By experiment, one obtains for Bi(PO3)3 (monoclinic, P21/a setting) a unit cell of a = 13.732 Å, b = 6.933 Å, c = 7.152 Å.
Measurements on Rb0.88Mn(Fe(CN)6)0.96(H2O)0.5 (F-43m, powder, cubic high-temperature phase, 300 K) yield a unit cell of a = 10.547 Å.
Measurements on C (diamond) yield a unit cell of a = 3.568 Å.
Measurements on NbC (Fm-3m, NaCl type) yield a unit cell of a = 4.46 Å.
Measurements on CaNi5H4.5 (P6/mmm, CaCu5 type) yield a unit cell of a = 5.305 Å, c = 4.009 Å.
By experiment, one obtains for Ar (Fm-3m, fcc, 77.3 K) a unit cell of a = 5.44 Å.
Measurements on HfAu (P4/nmm, TiCu type (B11)) yield a unit cell of a = 3.46 Å.
By experiment, one obtains for CaCO3 (P63/mmc, vaterite, proposed larger hexagonal cell, P6_3/mmc) a unit cell of a = 7.15 Å.
Measurements on HfS3 yield a unit cell of b = 3.6 Å, c = 8.97 Å.
By experiment, one obtains for EuGa2 (P6/mmm, AlB2 type) a unit cell of a = 4.345 Å, c = 4.52 Å.
Measurements on ZnO (P63mc, wurtzite) yield a unit cell of a = 3.241 Å, c = 5.196 Å.
By experiment, one obtains for Cu3PbTeO7 (orthorhombic) a unit cell of a = 10.488 Å, b = 6.353 Å, c = 8.814 Å.
By experiment, one obtains for Pd17Se15 (cP64) a unit cell of a = 10.606 Å.
Measurements on GdC2 (I4/mmm, CaC2 type) yield a unit cell of a = 3.72 Å, c = 6.27 Å.
By experiment, one obtains for CrCl2 a unit cell of a = 6.624 Å.
By experiment, one obtains for TiC (powder) a unit cell of a = 4.324 Å.
By experiment, one obtains for Cr (Im-3m, synthetic) a unit cell of a = 2.884 Å.
Measurements on Pb2Ga0.5Sb1.5O6.5 (powder, cubic) yield a unit cell of a = 10.449 Å.
By experiment, one obtains for CoAs3 (Im-3, skutterudite, 298 K) a unit cell of a = 8.204 Å.
By experiment, one obtains for YBa2Cu3O7 (film, bottom layer, PLD on SrTiO3 at 751 C, cation disorder) a unit cell of c = 11.695 Å.
Measurements on LaNi5 (P6/mmm, CaCu5 type) yield a unit cell of a = 5.023 Å, c = 3.983 Å.
Measurements on PbAl2S4 (tetragonal, smaller cell, a halved) yield a unit cell of a = 5.16 Å, c = 5.958 Å.
Measurements on UOS (tetragonal) yield a unit cell of a = 3.84 Å, c = 6.68 Å.
By experiment, one obtains for Li2C2 (orthorhombic) a unit cell of a = 3.655 Å, b = 5.44 Å, c = 4.833 Å.